Laboratory data

Experiment gives La0.1Li0.1NaBa1.8Nb5O15 (orthorhombic tungsten bronze, along a, 298 K) a static permittivity of 350. Experiment gives Li2MoO4 (ceramic, room-temperature densified, not fully dense) a static permittivity of 5.1. Experiment gives PbZr0.53Ti0.47O3 (film, perovskite, sol-gel film 0.5 um thick, annealed at 700 C) a static permittivity of 530. Experiments find that SiO2 (amorphous, film, vapour-grown film) has a static permittivity of 4. Experiments find that ZnSe has a static permittivity of 9.1. Experiments find that Pb0.60Ba0.40Nb2O6 (ceramic, poled ceramic, along poling axis (eps33)) has a static permittivity of 1500. Experiment gives SrAl0.5Nb0.5O3 (ceramic, microwave frequency, sintered at 1550 C in O2) a static permittivity of 19. Experiments find that ZnO (hexagonal 6mm, unclamped (constant stress), along c) has a static permittivity of 13. Experiment gives KNbO3 (mm2, eps22, clamped, along b) a static permittivity of 780. Experiment gives AlN (P63mc, film, wurtzite, typical value, (001)-textured film, along c) a static permittivity of 10. Experiment gives PtSb2 (at 25.7 GHz, 298 K) a static permittivity of 31. Experiment gives Si3N4 (ceramic) a static permittivity of 8.6.